Measured properties

composition & method & bond length [Å] \\
\hline
Ru (hcp, for Ru-Ru) & experiment & 2.66 \\
BaSO4 (Pnma, barite, mean of 4 distances, for S-O) & experiment & 1.478 \\
SrSi2 (cP12, for Sr-Si) & experiment & 3.21 \\
Ca2MgSi2O7 (P-421m, akermanite, mean, tetrahedron, for Si-O) & experiment & 1.619 \\
Ho3Fe5O12 (Ia-3d, garnet, longer of two R-O distances, for Ho-O, 673 K) & experiment & 2.436 \\
AgBr (Fm-3m, rock salt, for Ag-Br, 298 K) & experiment & 2.88 \\
SiO2 (C2/c, coesite, average Si-O distance, for Si-O) & experiment & 1.61 \\
HoFeO3 (Pnma, shortest rare earth-O distance, for Ho-O) & experiment & 2.24 \\
Ca2B6O11(H2O)5 (colemanite, phase II, hydroxyl O(6)-H(63), primed, for O-H, 253 K) & experiment & 1.05 \\
GeO2 (amorphous, glass, for Ge-O) & experiment & 1.73 \\
K2MnCl4(H2O)2 (I4/mmm, tetragonal, corrected for thermal motion, for Mn-O) & experiment & 2.184 \\
RuSb2 (loellingite, four of the six metal-anion bonds, for Ru-Sb, 298 K) & experiment & 2.648 \\
(NH4)2HAsO4 (P21/c, monoclinic, shortest of several distances, for As-O) & experiment & 1.673 \\
AuI (bridging iodide, for Au-I) & experiment & 2.62 \\
Cs2Au2Cl6 (in [AuCl2]- unit, Au(I), for Au-Cl) & experiment & 2.281 \\
InSb (four-coordinated, for In-Sb) & experiment & 2.81 \\
BeO (for Be-O) & experiment & 1.64 \\
NiAs (P63/mmc, NiAs type, between Ni atoms in adjacent layers, for Ni-Ni) & experiment & 2.52 \\
CsBr (solid compared with melt, probably near melting point, for Cs-Br) & experiment & 3.86 \\
NaOCN (R-3m, for C-O) & experiment & 1.21 \\
SiO2 (C2/c, coesite, Si1 site, mean over SiO4 tetrahedron, for Si-O) & experiment & 1.611 \\
KCl (for K-Cl) & experiment & 3.13 \\
Rb2Sb8S14(H2O)2 (for S-S) & experiment & 2.108 \\
KMnF4(H2O) (shortest equatorial Mn-F of distorted octahedra, for Mn-F, 1.5 K) & experiment & 1.789 \\